Laboratory data

[measured] Al2SiO5 (Pnnm, at 589 nm, andalusite, average over directions): refractive index = 1.63
[measured] CaAl2Si4O12(H2O)4 (at 589 nm, laumontite, fully hydrated natural mineral, least principal value): refractive index = 1.514
[measured] HIO3 (at 1200 nm, α, axes in IRE convention, a = 5.8878 A, along a, 298 K): refractive index = 1.9436
[measured] Ce(CO3)F (P-62c, at 589 nm, bastnäsite, in the basal plane): refractive index = 1.722
[measured] BaTiO3 (at 630 nm, in the basal plane, 298 K): refractive index = 2.42
[measured] Cr (at 668 nm, polished bulk mirror): refractive index = 3.281
[measured] SiO2 (amorphous, glass): refractive index = 1.46
[measured] K2SO4 (at 656 nm, greatest principal value): refractive index = 1.4959